Experiment gives CdTe an electronic permittivity of 7.3. Experiments find that TiO2 (tetragonal, square of refractive index extrapolated to infinite wavelength, along c) has an electronic permittivity of 8.42. Experiment gives TiO2 (tetragonal, in the basal plane) an electronic permittivity of 6. Experiments find that CsI (square of refractive index, labelled sodium D line) has an electronic permittivity of 3.21. Experiments find that NH4Cl (solid) has an electronic permittivity of 2.7. Experiments find that GaAs (zincblende, high-resistivity, oscillator fit to infrared data, 300 K) has an electronic permittivity of 10.9. Experiment gives CuInSe2 (along c) an electronic permittivity of 8.5. Experiment gives Cu2O (Pn-3m, cubic) an electronic permittivity of 6.9. Experiments find that PbSe (298 K) has an electronic permittivity of 22.9. Experiments find that BaSnO3 (Pm-3m, cubic perovskite, melt-grown) has an electronic permittivity of 3.39. Experiments find that CsBr (Pm-3m, CsCl type) has an electronic permittivity of 2.8. Experiments find that Sb2S3 (in the basal plane, 90 K) has an electronic permittivity of 7.2. Experiments find that CaSO4 (polycrystal, anhydrite, at optical frequencies) has an electronic permittivity of 2.5. Experiments find that InSb (300 K) has an electronic permittivity of 15.7. Experiment gives SiO2 (amorphous) an electronic permittivity of 2.25. Experiments find that KAlSi3O8 (orthoclase (adularia), at optical frequencies, along b) has an electronic permittivity of 2.33. Experiments find that CdCr2Se4 (spinel, 80 K) has an electronic permittivity of 11.3. Experiment gives CdAs2 an electronic permittivity of 10. Experiments find that NaF (Fm-3m, NaCl type) has an electronic permittivity of 1.74. Experiments find that ZrO2 (tetragonal, average over directions) has an electronic permittivity of 4.2. Experiments find that GaN (P63mc, wurtzite, along c) has an electronic permittivity of 5.47. Experiments find that LiCl (table mostly at 300 K) has an electronic permittivity of 2.7. Experiments find that GaAs (polycrystal, 300 K) has an electronic permittivity of 10.6. Experiments find that GaN (P63mc, wurtzite, high-frequency) has an electronic permittivity of 5.35.